formula	refractive index (lab-measured)
Mn (at 590 nm)	2.59
SrAlF4(OH)(H2O) (at 589 nm, tikhonenkovite, middle principal value)	1.456